Experimental results

formula & method & band gap [eV] \\
\hline
InAs (77 K) & experiment & 0.41 \\
Ga0.69In0.31As (Fe-doped, semi-insulating) & experiment & 1.0 \\
CsHgYSe3 ((001) face, orthorhombic, measured on (001) crystal face) & experiment & 2.54 \\
Ba3Mn6Se(GeSe4)4(H2O)19 (triclinic) & experiment & 2.0 \\
CuInSe2 (p-type) & experiment & 1.04 \\
SiC (6H, 298 K) & experiment & 3.0 \\
CuGa3S5 (amorphous, film, spray pyrolysis) & experiment & 1.8 \\
AgGaSe2 (I-42d, chalcopyrite, direct, 298 K) & experiment & 1.8 \\
Pb2P2S6 (monoclinic) & experiment & 2.46 \\
HfO2 (film, anodic passive film on the metal) & experiment & 5.1 \\
AlN (P63mc, wurtzite, direct, Varshni fit extrapolated to 0 K, 0 K) & experiment & 6.23 \\
CdSiP2 (approximate value) & experiment & 2.4 \\
ZnS (F-43m, zinc blende, direct, E0 reflectivity peak energy, reflectivity, 298 K) & experiment & 3.76 \\
ZnS (host of Ag-doped phosphor) & experiment & 3.8 \\
GaAs (film, absorption edge of solar sub-cell junction, external quantum efficiency, 295 K) & experiment & 1.41 \\
Ga2O3 (κ, orthorhombic) & experiment & 4.9 \\
CuGaSe2 (chalcopyrite, 298 K) & experiment & 1.65 \\
Cs3Bi2Br9 (undoped) & experiment & 2.59 \\
K2Sb8Se13 & experiment & 0.78 \\
CaTaO2N & experiment & 2.4 \\
WS2 (indirect, bulk) & experiment & 1.35 \\
PbS (Fm-3m, rock-salt, optical, 0 K) & experiment & 0.29 \\
GaN (P63mc, wurtzite, direct, excitonic gap plus exciton binding energy, photoluminescence, 1.6 K) & experiment & 3.5 \\
ZnSe (300 K) & experiment & 2.68 \\
PtAs2 (ceramic, thermal gap, approximate, resistivity vs temperature, 700 to 1000 K) & experiment & 0.8 \\
BiOBr (P4/nmm, matlockite (PbFCl type), approximate) & experiment & 2.8 \\
ZnO & experiment & 3.44 \\
TiO2 (Pbca, brookite) & experiment & 3.5 \\
B (Pnnm, γ (orthorhombic)) & experiment & 2.1 \\
PbS (Fm-3m, face-centred cubic, 298 K) & experiment & 0.44 \\
In0.45Ga0.55Sb & experiment & 0.35 \\
ZnGeP2 (chalcopyrite) & experiment & 2.1 \\